## Tl2Ba2CaCu2O8 (film, 2212, laser ablated precursor, on LaAlO3)
Measured results
superconducting temperature: 100 K

## Rb3C60 (approximate)
Measured results
superconducting temperature: 30 K

## SN (chain polymer (SN)x)
Measured results
superconducting temperature: 0.26 K

## Nb0.9Rh1.1 (oP4 (AuCd type))
Measured results
superconducting temperature: 3.07 K

## KBi2 (Fd-3m, MgCu2 type)
Measured results
superconducting temperature: 3.58 K

## Nb3Ge (amorphous, film, rounded value)
Measured results
superconducting temperature: 4 K

## Nb3Pb (Pm-3n, A15)
Measured results
superconducting temperature: 9.6 K

## La3In (Cu3Au type)
Measured results
superconducting temperature: 10.4 K

## Rh3Y7 (Fe3Th7 type)
Measured results
superconducting temperature: 0.32 K

## Ta3Ge (Pm-3n, film, A15, composition approximate)
Measured results
superconducting temperature: 8 K

## YPd2B2C (tetragonal)
Measured results
superconducting temperature: 23.2 K

## Tl
Measured results
superconducting temperature: 2.41 K